## Au (Fm-3m, fcc, diffusion activation energy minus positron vacancy formation energy)
Measured results
vacancy migration energy: 0.84 eV

## AgBr (defect interactions neglected in analysis, for Ag)
Measured results
vacancy migration energy: 0.35 eV

## NaCl (cation vacancy, extrinsic range only, for Na)
Measured results
vacancy migration energy: 0.74 eV

## Nb (Im-3m, bcc)
Measured results
vacancy migration energy: 1 eV

## AgBr (for Ag, 448 to 623 K)
Measured results
vacancy migration energy: 0.36 eV

## MgO (slower-moving vacancy species, Mg or O not specified; from loop growth above about 900 K under 1000 keV electron irradiation)
Measured results
vacancy migration energy: 2.03 eV

## Cu (monovacancy, proton-irradiated, from first-order kinetics fit)
Measured results
vacancy migration energy: 0.75 eV

## Pt (single vacancy)
Measured results
vacancy migration energy: 1.45 eV

## KI (cation vacancy, for K)
Measured results
vacancy migration energy: 0.63 eV

## Si (high temperature, proton irradiation, 1053 to 1145 K)
Measured results
vacancy migration energy: 1.8 eV

## NaCl (free cation vacancy, for Na)
Measured results
vacancy migration energy: 0.71 eV

## MgO (doped with trivalent Fe or Sc, extrinsic, for Mg)
Measured results
vacancy migration energy: 2.29 eV

## KCl (anion vacancy, for Cl)
Measured results
vacancy migration energy: 1.04 eV

## PbBr2 (anion vacancy, migration enthalpy, for Br)
Measured results
vacancy migration energy: 0.3 eV